Reported measurements

## Si (same for neutral and positive defect terms, for B)
Lab-measured results
activation energy of diffusion: 3.46 eV

## Si (single published measurement, for N)
Lab-measured results
activation energy of diffusion: 2.9 eV

## Si (for Al)
Lab-measured results
activation energy of diffusion: 3.44 eV

## ZnTe (self-diffusion, Te-saturated, for Te, 1023 to 1243 K)
Lab-measured results
activation energy of diffusion: 3.8 eV

## Ni (for W, 1346 to 1668 K)
Lab-measured results
activation energy of diffusion: 3.19 eV

## TiSi2 (film, volume diffusion, for Ge, 873 to 1073 K)
Lab-measured results
activation energy of diffusion: 3 eV

## NaCl (vacancy-pair contribution, for Cl)
Lab-measured results
activation energy of diffusion: 2.54 eV

## Nb (α, for D, 223 to 573 K)
Lab-measured results
activation energy of diffusion: 0.129 eV

## PbS (for S, 773 to 1023 K)
Lab-measured results
activation energy of diffusion: 1.38 eV

## Cu3Sn (for Cu)
Lab-measured results
activation energy of diffusion: 0.85 eV

## Ag (dilute, for Sb, 733 to 1223 K)
Lab-measured results
activation energy of diffusion: 1.66 eV

## Ti (dilute, for Nb, 1173 to 1523 K)
Lab-measured results
activation energy of diffusion: 1.52 eV

## BeO (ceramic, in vacuum, for Be, 1373 to 2073 K)
Lab-measured results
activation energy of diffusion: 2.73 eV

## Si (mean of several published measurements, for C)
Lab-measured results
activation energy of diffusion: 2.93 eV

## ZnS (self-diffusion, argon ambient, near minimum total pressure, for S, 873 to 1073 K)
Lab-measured results
activation energy of diffusion: 1.44 eV

## Si (low dopant concentration, for Sb)
Lab-measured results
activation energy of diffusion: 3.98 eV